Reported measurements

CsI (polycrystal, cubic, polycrystalline average calculated from single-crystal elastic data, 293 K) | experimental | Young's modulus 18 GPa
Si (amorphous, film, hydrogenated a-Si:H, Si-implanted 1e14 cm-2) | experimental | Young's modulus 108 GPa
MoS2 (film, about 5 layers, suspended membrane, in the basal plane) | experimental | Young's modulus 330 GPa
Hf (644 K) | experimental | Young's modulus 96.8 GPa
ZnS (Cleartran) | experimental | Young's modulus 74.5 GPa
MgF2 (ceramic, hot pressed, 298 K) | experimental | Young's modulus 114 GPa
SiO2 (amorphous, fused silica, 1173 K) | experimental | Young's modulus 81 GPa
Pt0.9Ir0.1 (polycrystal, annealed) | experimental | Young's modulus 172 GPa
Fe80B20 (amorphous, magnetically saturated, 298 K) | experimental | Young's modulus 169 GPa
CaCO3 (R-3c, calcite, isotropic average) | experimental | Young's modulus 83 GPa
Fe (bcc) | experimental | Young's modulus 195 GPa
TiB2 | experimental | Young's modulus 552 GPa
Al2O3 (R-3c, corundum, in the basal plane) | experimental | Young's modulus 386 GPa
KI (Fm-3m, polycrystal, NaCl structure, Voigt-Reuss-Hill average of single-crystal constants, 298 K) | experimental | Young's modulus 15.34 GPa
Si (film, polysilicon, 3.5 um thick, mean of all production runs) | experimental | Young's modulus 169 GPa
Al2O3 (ceramic, 99% alumina) | experimental | Young's modulus 375 GPa
C (Fd-3m, diamond, along [110]) | experimental | Young's modulus 1160 GPa
B4C (ceramic, hot pressed) | experimental | Young's modulus 470 GPa
Be (hcp) | experimental | Young's modulus 276 GPa
BaTiO3 | experimental | Young's modulus 123 GPa
Pd77.5Cu6Si16.5 (amorphous, 298 K) | experimental | Young's modulus 92.9 GPa
ZrO2 (ceramic, stabilised) | experimental | Young's modulus 242 GPa
KI (Fm-3m) | experimental | Young's modulus 14 GPa
Al2O3 (polycrystal, FP continuous fibre, parallel to fibre axis) | experimental | Young's modulus 379 GPa